Fe3O4 (spinel, inverse spinel, includes configurational entropy, 298 K) by measurement -> standard entropy 146.1 J/(mol K)
Be (P63/mmc, hcp, 298 K) by measurement -> standard entropy 9.5 J/(mol K)
Al(NH4)(SO4)2 (hexagonal, 298.15 K) by measurement -> standard entropy 216 J/(mol K)
Tl2O (hexagonal, 298 K) by measurement -> standard entropy 134.3 J/(mol K)
ThO2 (298 K) by measurement -> standard entropy 65.3 J/(mol K)
SeO2 (tetragonal, 298 K) by measurement -> standard entropy 66.7 J/(mol K)
Ag2O (298 K) by measurement -> standard entropy 121.34 J/(mol K)
Eu2O3 (Ia-3, cubic D5_3, 298.15 K) by measurement -> standard entropy 140.2 J/(mol K)
Cr2(SO4)3 (hexagonal) by measurement -> standard entropy 288 J/(mol K)
AgCl (298 K) by measurement -> standard entropy 95.085 J/(mol K)
ScBr3 (R-3, FeCl3 type, 298 K) by measurement -> standard entropy 153.6 J/(mol K)
NaO2 (cubic, 298 K) by measurement -> standard entropy 115.9 J/(mol K)
SiSe2 (298 K) by measurement -> standard entropy 94 J/(mol K)
Al (298 K) by measurement -> standard entropy 28.34 J/(mol K)
CaO (298.15 K) by measurement -> standard entropy 40 J/(mol K)
GaBr3 (298 K) by measurement -> standard entropy 180 J/(mol K)
TiCl3 (298 K) by measurement -> standard entropy 143.9 J/(mol K)
Zn (298.15 K) by measurement -> standard entropy 41.71 J/(mol K)
BiBr3 (298 K) by measurement -> standard entropy 190 J/(mol K)
Ag2S (α orthorhombic, 298.15 K) by measurement -> standard entropy 144.01 J/(mol K)
GaTe (298 K) by measurement -> standard entropy 85.35 J/(mol K)
U3O7 (α, sample contained UO2 impurity, corrected, 298.15 K) by measurement -> standard entropy 246.5 J/(mol K)
PbSeO4 (298.15 K) by measurement -> standard entropy 167.73 J/(mol K)
Fe2O3 (hematite, 298 K) by measurement -> standard entropy 87 J/(mol K)
Ca2MgSi2O7 (P-421m, akermanite, 298 K) by measurement -> standard entropy 212.5 J/(mol K)
CuSO4 (Pnma, chalcocyanite, 298.15 K) by measurement -> standard entropy 109 J/(mol K)
Yb2O3 (cubic, 298.15 K) by measurement -> standard entropy 132.7 J/(mol K)
Nd2O3 (α, 298 K) by measurement -> standard entropy 154.39 J/(mol K)
MgCu2 (cubic, 298 K) by measurement -> standard entropy 97.9 J/(mol K)
Ru (P63/mmc, hcp, 298.15 K) by measurement -> standard entropy 28.614 J/(mol K)
Cu2O (cuprite, 298 K) by measurement -> standard entropy 93.1 J/(mol K)
AgTlSe (298 K) by measurement -> standard entropy 176.9 J/(mol K)